Laboratory data

| compound | thermal conductivity [W/(cm K)], experimental |
|---|---|
| Au (573 K) | 3.09 |
| W (1100 K) | 1.17 |
| Cu (high purity, 300 K) | 4 |
| Bi2Te3 (lattice part, optimally doped, 300 K) | 0.016 |
| Cu (technically pure, 298 K) | 3.91 |
| Y3Al5O12 (200 K) | 0.21 |
| Ag (100 K) | 4.5 |
| CrSi2 (300 K) | 0.054 |